Laboratory data

Al6Si2O13 (ceramic, mullite) | measured | thermal conductivity 5.2 W/(m K)